Values from experiment

| composition | density [g/cm³], measured |
|---|---|
| Si3N4 | 3.187 |
| Cu2(PO4)(OH) (libethenite, natural) | 3.928 |
| MgSO3(H2O)3 (orthorhombic, calculated from X-ray cell) | 2.117 |
| Na2Ca(CO3)2 (nyerereite) | 2.417 |
| Hf2SnC (P63/mmc, theoretical density from lattice parameters) | 11.8 |
| Ag (given relative to water) | 10.5 |
| Ag3SbS3 (pyrargyrite, given as specific gravity) | 5.8 |
| Cu0.7Zn0.3 | 8.56 |
| CaMg(CO3)2 (R-3, dolomite, mineral specific gravity) | 2.85 |
| B (rhombohedral) | 2.36 |
| Zn3Fe2(SeO3)6 (monoclinic, calculated from X-ray cell) | 4.46 |
| Ba2DyAlO5 (theoretical full density) | 6.28 |
| Mg2SiO4 (Pnma, forsterite, initial density before shock) | 3.21 |
| HgGa2Te4 (298 K) | 6.42 |
| Na2UF6 (Fm-3m, α, disordered fluorite type, X-ray density) | 5.08 |
| Cu(IO3)2 (γ, monoclinic) | 5.328 |
| Mn9Zn6Sb2Si4O28 (P-1, yeatmanite, from specific gravity) | 5.02 |
| TiC (pore-free) | 4.93 |
| V2O5 (orthorhombic) | 3.4 |
| Al (373.2 K) | 2.6823 |
| MnO2 (pyrolusite, given as specific gravity) | 5 |
| K4Bi2Br10(H2O)4 (Pnma) | 3.7 |
| Ni4.77As2 (orcelite, calculated from X-ray cell) | 8.5 |
| PbO (P4/nmm, litharge) | 9.14 |